Laboratory data

| compound | work function [eV], measured |
|---|---|
| BeO (effective thermionic work function at T, 1400 K) | 3.8 |
| TaC (polycrystal, effective work function for A = 120 A/cm2/K2, vacuum hot-pressed, 1800 K) | 4.15 |
| W (mean of literature values) | 4.5 |
| Cu ((100) face, fcc) | 4.84 |
| Al (gate metal in MOS capacitor) | 4.1 |
| CaO (apparent (Richardson) work function) | 1.69 |
| Y2O3 (film, coating on metal, extrapolated to 0 K from linear high-temperature fit) | 2.9 |
| Ge (Fd-3m, diamond, intrinsic, 300 K) | 4.4 |
| AlN | 4.7 |
| W (thermionic cathode) | 4.52 |
| PrB6 (film, from Richardson plot, thick coating) | 3.12 |
| W | 4.8 |
| Ba3Tm4O9 (thermionic, 1300 K) | 2.37 |
| EuB6 | 4.32 |
| ZnTe (cubic, 300 K) | 5.43 |
| La | 3.3 |
| In (tetragonal) | 3.8 |
| Zr (P63/mmc, hcp) | 3.96 |
| U (P42/mnm, β) | 3.59 |
| W ((122) face) | 4.47 |
| Rh | 4.65 |
| Cd | 4.11 |
| Pt (clean surface in vacuum, average value) | 5.3 |
| CaO (thermionic cathode material) | 1.78 |